Laboratory data

Experiments find that LiB3N2H12 (P-42c, tetragonal) has a unit cell of a = 4.02 Å, c = 16.95 Å.
Experiments find that PdAs2 (Pa-3, powder, pyrite) has a unit cell of a = 5.983 Å.
Experiment gives PrPdP (P63/mmc, Ni2In type) a unit cell of a = 4.232 Å, c = 7.732 Å.
Experiment gives CaAl2Si4O12(H2O)4 (laumontite) a unit cell of a = 14.75 Å, b = 13.1 Å, c = 7.55 Å.
Experiments find that Zr(HPO4)2(H2O) (α-ZrP, monoclinic layered) has a unit cell of c = 16.284 Å.
Experiment gives Co(NH3)6(SeO4)I (Fm-3m, K2PtCl6 type) a unit cell of a = 10.79 Å.
Experiments find that Nd1.2Fe9.8V2.2 (I4/mmm, polycrystal, ThMn12 type, nominal composition, dominant phase) has a unit cell of a = 8.55 Å, c = 4.77 Å.
Experiment gives K3Rh(NO2)6 a unit cell of a = 10.63 Å.